Reported measurements

## Li2SO4(H2O) (at 589 nm, greatest principal value)
Measured results
refractive index: 1.5

## NaCa2B9O14(OH)4(H2O)2 (P21/c, at 589 nm, studenitsite, middle principal value)
Measured results
refractive index: 1.5

## LiB3O5 (at 532 nm, middle principal value, 293 K)
Measured results
refractive index: 1.6

## SnO2 (P42/mnm, at 589 nm, cassiterite, least principal value)
Measured results
refractive index: 2

## CdTe (at 800 nm)
Measured results
refractive index: 2.8

## MgAl10O16 (at 589 nm, spinel, synthetic)
Measured results
refractive index: 1.7

## Si2N2O (at 589 nm, sinoite, middle principal value)
Measured results
refractive index: 1.9

## LiF (at 10000 nm, 298 K)
Measured results
refractive index: 1.1

## MgSO3(H2O)6 (R3, at 589 nm, greatest principal value)
Measured results
refractive index: 1.5

## BaBe2Si2O7 (Pna21, at 589 nm, barylite, natural, Franklin, middle principal value)
Measured results
refractive index: 1.7

## ZnO (film, at 550 nm, wavelength approximate)
Measured results
refractive index: 2.1

## Na2SiO3 (Cmc21, at 589 nm, orthorhombic, middle principal value)
Measured results
refractive index: 1.5

## CoSi2 (Fm-3m, film, at 2480 nm, fluorite, thin film grown by MBE)
Measured results
refractive index: 2.7

## ZnGeP2 (at 640 nm, in the basal plane, 300 K)
Measured results
refractive index: 3.5

## BaAl2Si2O8(H2O) (P21, at 589 nm, cymrite, greatest principal value)
Measured results
refractive index: 1.6

## BaSiO3(H2O)6 (at 589.6 nm, orthorhombic, greatest principal value)
Measured results
refractive index: 1.5

## KAlSi3O8 (P-1, at 589 nm, microcline, fully ordered, middle principal value)
Measured results
refractive index: 1.5

## CuBr (F-43m, sphalerite)
Measured results
refractive index: 2.1

## Fe3O4 (magnetite)
Measured results
refractive index: 2.4

## BaLiF3 (at 193 nm)
Measured results
refractive index: 1.6

## Ta2O5 (film, dual ion beam sputtered at 150 C substrate)
Measured results
refractive index: 2.1

## LiNbO3 (at 404.63 nm, congruent composition, Li/Nb = 0.946, along c)
Measured results
refractive index: 2.3

## MgTiO3 (at 589 nm, least principal value)
Measured results
refractive index: 1.9

## TlCl (at 465 nm, doped with Be and I)
Measured results
refractive index: 2.4